{"formula": "AlN (ceramic, sintered substrate)", "source": "experimental", "linear thermal expansion coefficient [10⁻⁶/K]": 4.4}
{"formula": "LaCrO3 (ceramic, perovskite, 513 to 1273 K)", "source": "experimental", "linear thermal expansion coefficient [10⁻⁶/K]": 9.2}
{"formula": "Be (150 K)", "source": "experimental", "linear thermal expansion coefficient [10⁻⁶/K]": 3.7}
{"formula": "Mg (P63/mmc, hcp, 273 to 373 K)", "source": "experimental", "linear thermal expansion coefficient [10⁻⁶/K]": 26}
{"formula": "SiO2 (amorphous, Type V, dry synthetic, 273 to 573 K)", "source": "experimental", "linear thermal expansion coefficient [10⁻⁶/K]": 0.6}
{"formula": "Mg2Al4Si5O18 (ceramic, cordierite, mean up to 100 C)", "source": "experimental", "linear thermal expansion coefficient [10⁻⁶/K]": 0.2}
{"formula": "TiO2 (P42/mnm, rutile)", "source": "experimental", "linear thermal expansion coefficient [10⁻⁶/K]": 7.8}
{"formula": "BeAl2O4 (alexandrite, Cr-doped (alexandrite), along c, 300 K)", "source": "experimental", "linear thermal expansion coefficient [10⁻⁶/K]": 7}
{"formula": "AlSb (200 K)", "source": "experimental", "linear thermal expansion coefficient [10⁻⁶/K]": 3.4}
{"formula": "NaAl11O17 (β-Al2O3, hexagonal, 298 to 573 K)", "source": "experimental", "linear thermal expansion coefficient [10⁻⁶/K]": 4}
{"formula": "AlNi (provisional evaluated values, 100 K)", "source": "experimental", "linear thermal expansion coefficient [10⁻⁶/K]": 9.4}
{"formula": "HfC (298 to 1273 K)", "source": "experimental", "linear thermal expansion coefficient [10⁻⁶/K]": 6.4}
{"formula": "AgCl (Fm-3m, NaCl type)", "source": "experimental", "linear thermal expansion coefficient [10⁻⁶/K]": 33}
{"formula": "SiO2 (amorphous, fused silica, 873 to 1073 K)", "source": "experimental", "linear thermal expansion coefficient [10⁻⁶/K]": 0.59}
{"formula": "BaB2O4 (α, along c)", "source": "experimental", "linear thermal expansion coefficient [10⁻⁶/K]": 33}
{"formula": "La0.8Sr0.2Fe0.8Ni0.2O3 (perovskite)", "source": "experimental", "linear thermal expansion coefficient [10⁻⁶/K]": 13}